By experiment, one obtains for Na3Sr(PO4)(CO3) (P21, crawfordite, natural sample, about 0.81 Sr per formula) a density of 3.05 g/cm³.
By experiment, one obtains for CaMnMg2Al2(PO4)4(OH)2(H2O)8 (P2/c, whiteite-(CaMnMg), calculated from X-ray cell) a density of 2.64 g/cm³.
Measurements on TiO (cubic, 298 K) yield a density of 4.95 g/cm³.
By experiment, one obtains for Pu31Rh20 (I4/mcm, directly measured, not X-ray density) a density of 13.79 g/cm³.
By experiment, one obtains for Nd2Pd3Ge5 (Ibam, U2Co3Si5 type, X-ray density) a density of 8.601 g/cm³.
Measurements on CuSiO2(OH)2 (dioptase, natural mineral, specific gravity) yield a density of 3.3 g/cm³.
Measurements on Nd (dhcp, 298 K) yield a density of 7.004 g/cm³.
Measurements on U (orthorhombic, 293 K) yield a density of 19.05 g/cm³.
Measurements on W (fibre, 10 um diameter) yield a density of 19.4 g/cm³.
Measurements on Na3Li3Al2F12 (Ia-3d, cryolithionite, garnet type) yield a density of 2.77 g/cm³.
By experiment, one obtains for Sr(Sc0.5Re0.5)O3 (perovskite-type) a density of 6.467 g/cm³.
Measurements on Bi3TaO7 yield a density of 9.327 g/cm³.